When Zn (polycrystal, 298 K) is measured, the Poisson's ratio is 0.29.
Researchers measured Cu (cubic, 298 K) and found that its Poisson's ratio is 0.3501.